- CdS (P63mc, wurtzite, to NaCl structure, 293 K): transition pressure (measured) 30 kbar